| formula | formation enthalpy [kJ/mol], measured |
|---|---|
| Pb2O(CO3) (298 K) | -920 |
| Th3N4 (298 K) | -1290 |
| Tl2O3 (298 K) | -391 |
| SnBr2 (298 K) | -266 |
| Sb4O6 (298 K) | -1420 |
| NiS2 (298 K) | -131 |
| HgBr2 | -171 |
| CdS (298 K) | -144 |
| SiO2 (coesite, 298 K) | -908 |
| SmBr3 | -857 |
| Bi(NO3)3(H2O)5 (triclinic) | -2000 |
| TeCl4 (298 K) | -324 |
| Mg3Al2Si3O12 (pyrope, 298 K) | -6300 |
| SrCO3 (298 K) | -1220 |
| CsNO2 (cubic, 298 K) | -369 |
| SiC (298 K) | -67 |
| Ag2S (beta, 298 K) | -29 |
| CaTiSiO5 (298 K) | -2600 |
| ErCl3(H2O)6 (298.15 K) | -2870 |
| PtO1.39 (298 K) | -57 |
| CuCl (cubic, 298 K) | -136 |
| Na2Ti3O7 (P21/m, monoclinic, 298.15 K) | -3480 |
| PdAl | -180 |
| FeWO4 (298 K) | -1190 |